Values from experiment

Er (P63/mmc, hcp, 300 K) was studied experimentally, and its elastic constant C12 equals 29 GPa.